Measured properties

Q: What magnetic order has been measured for Cr3S4 (C2/m, monoclinic defect NiAs (Cr3S4 type), ferromagnetic sheets parallel to (101), coupled antiferromagnetically; magnetic cell doubled in a and c)?
A: antiferromagnetic.

Task: give the experimental result for PrCo4BH.
Answer: magnetic order ferromagnetic

Q: What magnetic order has been measured for TmMnO3 (perovskite)?
A: antiferromagnetic.

Q: What magnetic order has been measured for Na3Ni2SbO6 (zigzag, quasi-two-dimensional, easy-axis)?
A: antiferromagnetic.

Q: What magnetic order has been measured for SmCu3Fe4O12 (Im-3, A-site-ordered quadruple perovskite)?
A: antiferromagnetic.

Q: What magnetic order has been measured for FeRh (Pm-3m, α', CsCl type, low-temperature phase, ferromagnetic above about 360 K)?
A: antiferromagnetic.

Task: give the experimental result for MnF2 (bct magnetic-ion lattice).
Answer: magnetic order antiferromagnetic

Q: What magnetic order has been measured for Gd3Ni?
A: antiferromagnetic.

Q: What magnetic order has been measured for NaCeMnWO6 (P21)?
A: antiferromagnetic.

Task: give the experimental result for Lu2Ir2O7 (Fd-3m, pyrochlore).
Answer: magnetic order antiferromagnetic

Q: What magnetic order has been measured for NiMn (tetragonal L1_0)?
A: antiferromagnetic.

Task: give the experimental result for BiMn3Cr4O12 (A-site-ordered perovskite, G-type).
Answer: magnetic order antiferromagnetic